Researchers measured BeO (at 690 nm, in the basal plane, 295.55 K) and found that its refractive index is 1.7.

When NaBaPO4(H2O)9 (P213, at 589 nm, nabaphite) is measured, the refractive index is 1.5.

Researchers measured Al4(SO4)6(H2O)27 (at 589 nm, meta-alunogen, greatest principal value) and found that its refractive index is 1.5.

When PbS (at 632 nm, 298 K) is measured, the refractive index is 4.3.

Researchers measured LiF (at 1250 nm) and found that its refractive index is 1.4.

Researchers measured AgGaS2 (at 10000 nm, in the basal plane, 293 K) and found that its refractive index is 2.4.

When CsI (at 33000 nm, 297 K) is measured, the refractive index is 1.7.

Researchers measured S (at 589 nm, optically biaxial crystal, greatest principal value, 293 K) and found that its refractive index is 2.2.

Researchers measured CaTiO3 (at 590 nm, orthorhombic perovskite, least principal value) and found that its refractive index is 2.3.

When K2SO4 (at 589 nm, arcanite, single value) is measured, the refractive index is 1.5.

When NaCl (at 546 nm) is measured, the refractive index is 1.6.

When Ba(UO2)2(PO4)2(H2O)6 (at 589 nm, uranocircite, biaxial sample, greatest principal value) is measured, the refractive index is 1.6.

When Cu(OH)IO3 (at 589 nm, orthorhombic, dimorph of salesite, middle principal value) is measured, the refractive index is 2.

When CsBr (at 20000 nm) is measured, the refractive index is 1.6.

Researchers measured BiF3 (film, at 1000 nm) and found that its refractive index is 1.7.

When NaAlSi3O8 (P-1, at 589 nm, low albite, natural, Ramona, least principal value) is measured, the refractive index is 1.5.